rhodium(III) sulfide (Rh2S3)
Band gap: 0.8 eV

K2Hg3Ge2S8
Band gap: 2.7 eV